- B2S3 (298 K): heat capacity (measured) 27.992 cal/(mol K)